Experimental results

composition & method & band gap [eV] \\
\hline
TiOCl (Pmmn) & experiment & 1.8 \\
SnO2 (typical bulk value) & experiment & 3.6 \\
Al0.4Ga0.6As (indirect, 298 K) & experiment & 1.96 \\
Ga2O3 (β) & experiment & 4.8 \\
Bi3TiNbO9 & experiment & 3.1 \\
GaAs (Varshni fit extrapolated to 0 K, optical absorption, 0 K) & experiment & 1.51 \\
GaAs (direct (Γ), extrapolated to 0 K, 0 K) & experiment & 1.52 \\
ZnO (P63mc, wurtzite, direct, at low temperature) & experiment & 3.44 \\